Measured properties

formula, source, heat capacity [J/(mol K)]
"VO (Fm-3m, B1, 298 K)", measured, 45.44
"Se (amorphous, 300 K)", measured, 25.63
Pd (fcc), measured, 26.3
"ZrSiO4 (I41/amd, ceramic, zircon)", measured, 97.8
Cu0.581Ni0.419 (273 K), measured, 25.7
CoS2 (298 K), measured, 68.2
"CaF2 (fluorite, 298 K)", measured, 72
Na2S, measured, 82.89